According to lab measurements, Y2O3 (ceramic, Raytran yttria) has a Young's modulus of 164 GPa.

According to lab measurements, Al82La8Ni10 (amorphous) has a Young's modulus of 79 GPa.

In the laboratory, Si (diamond structure, along [110], 298 K) shows a Young's modulus of 169 GPa.

According to lab measurements, NiAl (Pm-3m, polycrystal, B2, 298 K) has a Young's modulus of 188 GPa.

In the laboratory, Tb (300 K) shows a Young's modulus of 55.7 GPa.

According to lab measurements, Y2O3 (ceramic) has a Young's modulus of 176 GPa.

According to lab measurements, ZrBe13 (1783 K) has a Young's modulus of 68.9 GPa.

In the laboratory, TiSi2 (293 K) shows a Young's modulus of 264 GPa.